## SmNi3FeB (P6/mmm, 298 K)
Measured results
unit cell: a = 5.06 Å, c = 6.95 Å

## Ti2Ag (I4/mmm, MoSi2 type (C11b))
Measured results
unit cell: c = 11.82 Å

## Cu3Ge (ε)
Measured results
unit cell: a = 4.17 Å, c = 5 Å

## CaTiO3 (Pm-3m, cubic perovskite, high-temperature phase, above 1634 K)
Measured results
unit cell: a = 3.9 Å

## Fe2(Mo2O7)(SeO3)2(H2O)
Measured results
unit cell: a = 19.9 Å, b = 5.47 Å, c = 13.4 Å

## CaNb2O6 (powder)
Measured results
unit cell: a = 14.97 Å, b = 5.75 Å, c = 5.22 Å

## KFe2Al3Si2O10(OH)2 (siderophyllite-1M, 298 K)
Measured results
unit cell: a = 5.37 Å, b = 9.3 Å, c = 10.27 Å

## KRbCd1.55Mn0.45(BeF4)3 (P213, langbeinite type)
Measured results
unit cell: a = 10.27 Å

## I2 (orthorhombic)
Measured results
unit cell: a = 4.78 Å, b = 7.25 Å, c = 9.77 Å

## Xe (fcc, 50 K)
Measured results
unit cell: a = 6.17 Å

## ScGaZn2O5 (P63/mmc, (1,2)-type)
Measured results
unit cell: c = 22.5 Å

## Ga2P6O18
Measured results
unit cell: a = 8.29 Å, b = 15.2 Å, c = 6.19 Å

## GaN (F-43m, zincblende)
Measured results
unit cell: a = 4.5 Å

## Ba2ScUO6 (ordered perovskite)
Measured results
unit cell: a = 8.49 Å

## BaFI (P4/nmm, PbFCl type)
Measured results
unit cell: a = 4.65 Å, c = 7.96 Å

## Li2PbGeS4 (tetragonal, 173 K)
Measured results
unit cell: a = 6.52 Å, c = 7.76 Å

## TlPb58As97S204 (dekatriasartorite)
Measured results
unit cell: a = 54.58 Å, b = 7.89 Å, c = 20.1 Å

## BiMnO3 (triclinic perovskite)
Measured results
unit cell: a = 3.93 Å, b = 3.98 Å, c = 3.93 Å

## EuOOH (monoclinic)
Measured results
unit cell: a = 6.11 Å, b = 3.75 Å, c = 4.35 Å

## MnCl2(H2O)4 (monoclinic)
Measured results
unit cell: b = 9.55 Å, c = 6.15 Å

## Ba2Cd(SCN)6(H2O)7
Measured results
unit cell: a = 9.44 Å, b = 14.7 Å, c = 18.27 Å

## GaS (P63/mmc, hexagonal, layered)
Measured results
unit cell: a = 3.59 Å, c = 15.49 Å

## Tm2(SO4)3(H2O)8 (monoclinic)
Measured results
unit cell: a = 18.12 Å, b = 6.67 Å, c = 13.43 Å

## NbS2 (rhombohedral)
Measured results
unit cell: a = 3.33 Å, c = 17.91 Å